Laboratory data

- Te (298 K): density (experimental) 6.26 g/cm³
- Pb2Ag3Sb3S8 (Cmme, diaphorite, calculated from measured cell): density (experimental) 5.97 g/cm³
- Na7.88(Si6Al6O24)(CO3)0.73(S3)0.30(H2O)1.32 (powder, calculated from X-ray cell): density (experimental) 2.249 g/cm³
- CaZn(CO3)2 (R-3, minrecordite, dolomite type, specific gravity): density (experimental) 3.45 g/cm³
- NH4Cl (solid, 250 K): density (experimental) 1.5371 g/cm³
- CaFeSi2O6 (hedenbergite, 298 K): density (experimental) 3.657 g/cm³
- Ce2(SO4)3(H2O)8 (298 K): density (experimental) 2.886 g/cm³
- AlN (theoretical (fully dense) density): density (experimental) 3.26 g/cm³
- CdTe (F-43m, zinc blende): density (experimental) 5.849 g/cm³
- C60 (fcc fullerite): density (experimental) 1.65 g/cm³
- CsI (Pm-3m, powder, CsCl type, 300 K): density (experimental) 4.528 g/cm³
- FeS2 (Pa-3, pyrite, specific gravity of mineral): density (experimental) 5.01 g/cm³